formula, source, elastic constant C44 [GPa]
"C (Fd-3m, diamond)", experimental, 577.4
"Lu (P63/mmc, hcp, 77.2 K)", experimental, 28.49